Ca (sublimation enthalpy to monatomic gas at 298 K, 298 K) | experimental | cohesive energy 42.2 kcal/mol
Th | experimental | cohesive energy 137 kcal/mol
Co (α, sublimation enthalpy at 298 K, 298 K) | experimental | cohesive energy 105 kcal/mol
La (enthalpy of sublimation) | experimental | cohesive energy 97.5 kcal/mol
NdS | experimental | cohesive energy 254.56 kcal/mol
Np | experimental | cohesive energy 109 kcal/mol
Ir (heat of atomization at 25 C, 298 K) | experimental | cohesive energy 150 kcal/mol
Zn | experimental | cohesive energy 31.04 kcal/mol
ZnI2 (298 K) | experimental | cohesive energy 128.4 kcal/mol
AuCl (298 K) | experimental | cohesive energy 129.2 kcal/mol
BaCl2 | experimental | cohesive energy 304.6 kcal/mol
Zn (atomization enthalpy at 298 K, 298 K) | experimental | cohesive energy 31.25 kcal/mol
Mg (enthalpy of atomisation at 298 K, 298 K) | experimental | cohesive energy 35 kcal/mol
Al (enthalpy of atomization at 298.15 K, 298 K) | experimental | cohesive energy 78 kcal/mol
Au (enthalpy of atomization at 298.15 K, 298 K) | experimental | cohesive energy 88.3 kcal/mol
C (graphite, sublimation heat, 298 K) | experimental | cohesive energy 170.9 kcal/mol
Ge (Fd-3m, diamond type) | experimental | cohesive energy 85 kcal/mol
MgS (298 K) | experimental | cohesive energy 185 kcal/mol
CdTe (atomization energy per formula unit) | experimental | cohesive energy 94.6 kcal/mol
Hg (solid) | experimental | cohesive energy 14.6 kcal/mol
Ba (at 298.15 K or melting point, whichever is lower) | experimental | cohesive energy 42.8 kcal/mol
Nb (heat of vaporization to atoms) | experimental | cohesive energy 184.5 kcal/mol
Au (heat of sublimation at 25 C, 298 K) | experimental | cohesive energy 90 kcal/mol
Rb (Im-3m, bcc, enthalpy of atomization, 298 K) | experimental | cohesive energy 19.5 kcal/mol
Pd (enthalpy of sublimation) | experimental | cohesive energy 91 kcal/mol
Re (sublimation enthalpy at 298 K, 298 K) | experimental | cohesive energy 189 kcal/mol
NaBr (Fm-3m, rock-salt) | experimental | cohesive energy 138.6 kcal/mol
In (sublimation enthalpy at 298 K, 298 K) | experimental | cohesive energy 57.4 kcal/mol
Ga (heat of atomization, 300 K) | experimental | cohesive energy 69 kcal/mol
Ni (298 K) | experimental | cohesive energy 101 kcal/mol
Mo (Im-3m, bcc, heat of sublimation) | experimental | cohesive energy 157.5 kcal/mol
Sb (heat of formation of gaseous atoms) | experimental | cohesive energy 63 kcal/mol